MoTe2 (P63/mmc, 2H, slightly Te-deficient, MoTe2-x with x 0.01 to 0.1) by measurement -> unit cell a = 3.519 Å, c = 13.964 Å